Values from experiment

Sb (footnoted temperature not shown) by measurement -> resistivity 39 μΩ cm
Mn (I-43m, α, residual resistance subtracted, 295 K) by measurement -> resistivity 139 μΩ cm
Pu (298 K) by measurement -> resistivity 141 μΩ cm
ZrB2 (P6/mmm, AlB2 type, 293 K) by measurement -> resistivity 9.2 μΩ cm
Eu (electrical conductivity) by measurement -> resistivity 90.1 μΩ cm
Au (373 K) by measurement -> resistivity 2.88 μΩ cm
Bi2Sr2CaCu2O8 (Bi2212, approximate value, doping dependent, in the basal plane, 300 K) by measurement -> resistivity 100 μΩ cm
Cd (P63/mmc, close-packed hexagonal, 295 K) by measurement -> resistivity 7.27 μΩ cm